Experimental results

Measurements on CdTe (film, at 600 nm) yield a refractive index of 3.3.